compound, source, density [g/cm³]
"LiNbS4 (amorphous, mechanochemically prepared powder)", experimental, 3.2
"Cu3HoS3 (P-3, trigonal)", experimental, 6
"As2S2 (red, monoclinic (realgar))", experimental, 3.5
"Cu0.4Co0.6Fe2O4 (Fd-3m, ceramic, spinel, X-ray density)", experimental, 5.4
"MgO (Fm-3m, rock-salt, theoretical density)", experimental, 3.6
"ThS1.76 (P63/m, Th7S12 type, X-ray density, S/Th = 1.76)", experimental, 7.7
Mo (273 K), experimental, 10
"Ce2(SeO4)3 (orthorhombic, 298 K)", experimental, 4.5